Values from experiment

Researchers measured NaI (4p, relative to conduction band bottom, for I) and found that its core-level binding energy is 123.1 eV.
When PtO (Pt 4f7/2, for Pt) is measured, the core-level binding energy is 73.4 eV.
Researchers measured Yb (4d5/2, for Yb) and found that its core-level binding energy is 182.4 eV.
When I (3s, for I) is measured, the core-level binding energy is 1072 eV.